formula, source, density [g/cm³]
TiF2, experimental, 3.7
CaAl2O4 (298 K), experimental, 2.972
"KMgY(PO4)2 (I41/amd, powder, xenotime-type)", experimental, 3.983
"CuCrSnSe4 (cubic, experimental density)", experimental, 5.94
"K3Ga3(Ge4.95Si2.05)Se20 (monoclinic, calculated from X-ray cell)", experimental, 4.062
"EuS (Fm-3m, cubic)", experimental, 5.75
RbO2, experimental, 3.05
"CaMg(OH)(AsO4) (P212121, adelite)", experimental, 3.74
"H2O (ice, average value, from specific gravity)", experimental, 0.91
"MgCO3 (magnesite, specific gravity of mineral)", experimental, 3
Cs2Mg(SO4)2(H2O)6 (monoclinic Tutton's salt), experimental, 2.67
"CaHAsO4 (P-1, weilite)", experimental, 3.541